{"formula": "FeCl2 (R-3m, CdCl2 type, calculated from X-ray cell)", "source": "experimental", "density [g/cm³]": 3.22}
{"formula": "Ca14AlSb11 (tetragonal)", "source": "experimental", "density [g/cm³]": 4.11}
{"formula": "Lu2O3 (Ia-3, bixbyite)", "source": "experimental", "density [g/cm³]": 9.39}
{"formula": "HBO2 (cubic, 298 K)", "source": "experimental", "density [g/cm³]": 2.486}
{"formula": "CoSbS (Pbca, pararammelsbergite type, ordered, 298 K)", "source": "experimental", "density [g/cm³]": 6.97}
{"formula": "TiTe3O8 (Ia-3, winstanleyite, measured specific gravity)", "source": "experimental", "density [g/cm³]": 5.57}
{"formula": "NiCd5 (P-43m, NiCd5 type, primitive cubic gamma)", "source": "experimental", "density [g/cm³]": 8.79}
{"formula": "C (Fd-3m, polycrystal, diamond, CVD diamond)", "source": "experimental", "density [g/cm³]": 3.51}
{"formula": "MgTe (P63mc, wurtzite, calculated density)", "source": "experimental", "density [g/cm³]": 3.86}
{"formula": "EuB6 (300 K)", "source": "experimental", "density [g/cm³]": 4.91}
{"formula": "Sr(Ni0.33Ta0.67)O3 (perovskite-type)", "source": "experimental", "density [g/cm³]": 7.298}
{"formula": "Hg2Cl2 (specific gravity)", "source": "experimental", "density [g/cm³]": 6.99}
{"formula": "Ag", "source": "experimental", "density [g/cm³]": 10.45}
{"formula": "Pb5Cl(AsO4)3 (mimetite, artificial crystals, 288 K)", "source": "experimental", "density [g/cm³]": 7.14}
{"formula": "TbB4 (tetragonal, theoretical density)", "source": "experimental", "density [g/cm³]": 6.58}
{"formula": "KCo(NH3)2(NO2)4 (288 K)", "source": "experimental", "density [g/cm³]": 2.076}